Experimental results

| composition | bond length [Å], experimental |
|---|---|
| RbI (Fm-3m, NaCl structure, half the experimental lattice constant, for Rb-I) | 3.67 |
| BaAl4 (I4/mmm, BaAl4 type, Ba-Al(2), for Ba-Al) | 3.48 |
| NH4SO3F (Pnma, S-O(1), partial O/F disorder, no thermal-motion correction, for S-O) | 1.476 |
| Hg9P5I6 (P21/c, for Hg-Hg) | 2.541 |
| Cu(NH3)4PtCl4 (P4/mnc, Millon's salt, for Pt-Cl) | 2.298 |
| Fe3O4 (Fd-3m, spinel, octahedral site, for Fe-O) | 2.059 |
| Mg2SiO4 (Pnma, forsterite, Mg(1)-O(3) bond, for Mg-O, 1873 K) | 2.205 |
| Fe7Se8 (NiAs-related hexagonal, for Fe-Se) | 2.55 |
| AlBr3 (monoclinic, for Al-Br) | 2.23 |
| Cs2PtH6 (for Pt-H) | 1.64 |
| As2(SO4)3 (bridging oxygen, for S-O) | 1.54 |
| Eu0.667MoO4 (I41/a, defect scheelite type, for Mo-O) | 1.766 |